Measured properties

| composition | refractive index, experimental |
|---|---|
| TlI0.543Br0.457 (at 10000 nm, 298 K) | 2.371 |
| KNbO3 (at 633 nm, orthorhombic mm2, n2, greatest principal value) | 2.329 |
| SrTiO3 (at 400 nm) | 2.65 |
| LiTaO3 (at 600 nm, along c, 298 K) | 2.19 |
| Ca5(PO4)3F (at 589 nm, fluorapatite, in the basal plane) | 1.638 |
| KAlSi3O8 (C2/m, at 589 nm, orthoclase, natural gem with ilmenite and hematite exsolutions, greatest principal value) | 1.527 |
| Na2SO3 (at 589 nm) | 1.5 |
| AlAs (at 577 nm, at the band gap energy) | 3.178 |
| LiNbO3 (at 1300 nm, trigonal, congruent melt, in the basal plane) | 2.22 |
| CaMgSi1.83Ti0.17O6 (at 589 nm, diopside, 10 wt% CaMgTi2O6 in diopside, least principal value) | 1.695 |
| PbFe6(SO4)4(OH)12 (at 589 nm, plumbojarosite, in the basal plane) | 1.876 |
| Al6Si2O13 (at 589 nm, mullite, single value listed) | 1.65 |
| SiO2 (amorphous, at 589 nm, lechatelierite) | 1.45 |
| Mg(UO2)2(PO4)2(H2O)8 (at 589 nm, meta-saléeite, natural mineral, biaxial, least principal value) | 1.559 |
| CaMgB6O8(OH)6(H2O)8 (at 589 nm, inderborite, middle principal value) | 1.521 |
| Al6Si2O13 (at 589 nm, mullite, middle principal value) | 1.641 |